Reported measurements

composition & method & band gap [eV] \\
\hline
Sm2PbSe4 (α, cubic) & experiment & 1.37 \\